Laboratory data

When Sc2FeRu4.05Ir0.95B2 (fit 100-350 K) is measured, the Curie-Weiss temperature is -80 K.

Researchers measured CrBr3 (R-3) and found that its Curie-Weiss temperature is 47 K.

When VO2 (fit above the metal-insulator transition) is measured, the Curie-Weiss temperature is -629 K.

When Cu0.99735Mn0.00265 (annealed, quenched-melt ingot) is measured, the Curie-Weiss temperature is -1.2 K.

Researchers measured CrAlGe (Fddd, polycrystal, TiSi2 type) and found that its Curie-Weiss temperature is 95 K.

When NdAu2Si2 is measured, the Curie-Weiss temperature is -6.1 K.

When Mn2O3 is measured, the Curie-Weiss temperature is -176 K.

Researchers measured (V0.67Ru0.33)0.99Fe0.01 (CsCl type, 1% Fe dissolved in the alloy, Curie-Weiss fit after subtracting host susceptibility) and found that its Curie-Weiss temperature is -3 K.

Researchers measured CuClLaNb2O7 (powder) and found that its Curie-Weiss temperature is -9.6 K.

Researchers measured ErSi2 (P6/mmm, C32) and found that its Curie-Weiss temperature is 0 K.

When USb2 is measured, the Curie-Weiss temperature is 18 K.

When Co (fit over 1443-1514 K) is measured, the Curie-Weiss temperature is 1404 K.

When NaFeF4 (amorphous, vapour-deposited) is measured, the Curie-Weiss temperature is -290 K.

Researchers measured Pd0.951Mn0.049 (polycrystal, fit up to 40 K) and found that its Curie-Weiss temperature is 3.1 K.

Researchers measured UPd2Al3 (high-temperature Curie-Weiss fit) and found that its Curie-Weiss temperature is -47 K.

Researchers measured CoSe2 (Pa-3) and found that its Curie-Weiss temperature is -160 K.